Values from experiment

Na2HAsO4(H2O)7 (at 535 nm, least principal value) was studied experimentally, and its refractive index equals 1.5. As measured, ZrSiO4 (I41/amd, at 589 nm, zircon, depends strongly on impurities, least principal value) is found to have a refractive index of 1.9.